| compound | defect level above the valence band [eV], lab-measured |
|---|---|
| SiC (P63mc, 4H, +/0 transition, optical threshold, tentative assignment, high-purity semi-insulating, for C vacancy) | 1.5 |
| AgGaS2 (I-42d, acceptor, Fe3+, optical ionization energy, for Fe, 20 to 300 K) | 0.5 |
| Ge (acceptor, for Be) | 0.06 |
| Si (hole trap, p-type, tentative assignment, for Cu-vacancy complex) | 0.35 |